Reported measurements

Measurements on Pu5Ir3 (I4/mcm, W5Si3 type, for Pu-Ir) yield a bond length of 2.82 Å.